Experimental results

[measured] InP (in air, with Rh): Schottky barrier for holes = 0.31 eV
[measured] Si (amorphous, film, a-Si:H, hydrogenated amorphous Si, p-type, no intentional insulating layer, with Ag): Schottky barrier for holes = 0.81 eV
[measured] Si ((100) face, p-type, with Au, 77 K): Schottky barrier for holes = 0.35 eV
[measured] SiC (P63mc, (0001) face, 4H, p-type, contact annealed at 300 C, ideality factor 1.29, with Au): Schottky barrier for holes = 1.6 eV
[measured] InP ((100) face, p-type, chemically etched surface, with Pd, 300 K): Schottky barrier for holes = 0.9 eV
[measured] BiFeO3 (with RuO2): Schottky barrier for holes = 0.72 eV
[measured] SiC (P63mc, 6H, p-type, with Ni): Schottky barrier for holes = 1.4 eV
[measured] Si ((001) face, laterally homogeneous, image-force corrected, with PtSi): Schottky barrier for holes = 0.25 eV